{"formula": "Ne (solid, for Ne)", "source": "experimental", "diffusion prefactor D0 [cm²/s]": 0.15}
{"formula": "Co (polycrystal, from 1133 K up to Tc, for Mn)", "source": "experimental", "diffusion prefactor D0 [cm²/s]": 0.0315}
{"formula": "V (bcc, small D concentration, for D)", "source": "experimental", "diffusion prefactor D0 [cm²/s]": 0.00038}
{"formula": "Ti (polycrystal, β, for C, 1373 to 1873 K)", "source": "experimental", "diffusion prefactor D0 [cm²/s]": 0.00302}